Values from experiment

InSb (F-43m, zincblende) | experimental | piezoelectric coefficient e14 -0.07 C/m²